TaSi2 (hexagonal) by measurement -> formation enthalpy -119 kJ/mol
SrWO4 (I41/a, tetragonal, 298 K) by measurement -> formation enthalpy -1640 kJ/mol
NaBO2 (298 K) by measurement -> formation enthalpy -976 kJ/mol
MnSe (α, 298 K) by measurement -> formation enthalpy -181 kJ/mol
MnO2 (298 K) by measurement -> formation enthalpy -520 kJ/mol
OsO4 (monoclinic, 298 K) by measurement -> formation enthalpy -394 kJ/mol
CoF3 (298.15 K) by measurement -> formation enthalpy -790 kJ/mol
CaS by measurement -> formation enthalpy -479 kJ/mol
FeO (298 K) by measurement -> formation enthalpy -267 kJ/mol
Mo2B (tetragonal) by measurement -> formation enthalpy -107 kJ/mol
Cu2SnS3 (298 K) by measurement -> formation enthalpy -243 kJ/mol
ZnTeO3 (crystalline) by measurement -> formation enthalpy -717 kJ/mol
BaU2O7 (298.15 K) by measurement -> formation enthalpy -3240 kJ/mol
Al2Si2O5(OH)4 (halloysite, 298.15 K) by measurement -> formation enthalpy -4100 kJ/mol
CuF2(H2O)2 (298.15 K) by measurement -> formation enthalpy -1160 kJ/mol
HgS (red, 298 K) by measurement -> formation enthalpy -53 kJ/mol